Laboratory data

compound	melting point (measured) [°C]
Gd (β)	1314
RbClO4	550
Mn (δ)	1243
CaB4O7 (congruent or incongruent not certain)	986